Researchers measured CdI2 (β) and found that its heat of fusion is 20.7 kJ/mol.

When CsNO3 is measured, the heat of fusion is 14 kJ/mol.

Researchers measured N2 (solid) and found that its heat of fusion is 0.722 kJ/mol.

Researchers measured Na2SO4 (hexagonal) and found that its heat of fusion is 23.72 kJ/mol.

When Er (α) is measured, the heat of fusion is 19.903 kJ/mol.

When Pb0.125Tl0.875 (γ) is measured, the heat of fusion is 5.23 kJ/mol.

When Na3AlF6 (cryolite) is measured, the heat of fusion is 112.1 kJ/mol.

When CaF2 (cubic) is measured, the heat of fusion is 31.2 kJ/mol.

Researchers measured KMg3AlSi3O10F2 and found that its heat of fusion is 308.8 kJ/mol.

Researchers measured GeCl4 and found that its heat of fusion is 7.7 kJ/mol.

When P (α-white (cubic)) is measured, the heat of fusion is 0.6289 kJ/mol.

Researchers measured H2S and found that its heat of fusion is 2.378 kJ/mol.

Researchers measured SiH2F2 and found that its heat of fusion is 4 kJ/mol.

Researchers measured VO2 (tetragonal) and found that its heat of fusion is 56.9 kJ/mol.

Researchers measured NH3 (solid, at normal melting point) and found that its heat of fusion is 5.65 kJ/mol.

When Na2SiO3 (orthorhombic) is measured, the heat of fusion is 52.17 kJ/mol.

When CsBO2 is measured, the heat of fusion is 34.8 kJ/mol.

When Cd (P63/mmc, hcp) is measured, the heat of fusion is 6.11 kJ/mol.

Researchers measured BiCl3 and found that its heat of fusion is 24 kJ/mol.

When Sn is measured, the heat of fusion is 7.1 kJ/mol.

Researchers measured Tl2O (hexagonal) and found that its heat of fusion is 30.29 kJ/mol.

Researchers measured KNO2 and found that its heat of fusion is 16.7 kJ/mol.

Researchers measured Ag and found that its heat of fusion is 11.72 kJ/mol.

Researchers measured SeF6 and found that its heat of fusion is 8.4 kJ/mol.

Researchers measured Ar (solid, at triple point) and found that its heat of fusion is 1.183 kJ/mol.

When CsHSO4 is measured, the heat of fusion is 9.6 kJ/mol.

Researchers measured GaSb and found that its heat of fusion is 65.2 kJ/mol.

Researchers measured SnCl4 and found that its heat of fusion is 9.169 kJ/mol.

When Li2SO4 is measured, the heat of fusion is 8.58 kJ/mol.

Researchers measured Ni (β) and found that its heat of fusion is 17.57 kJ/mol.

Researchers measured Bi and found that its heat of fusion is 11.106 kJ/mol.

Researchers measured CrCl2 and found that its heat of fusion is 32.2 kJ/mol.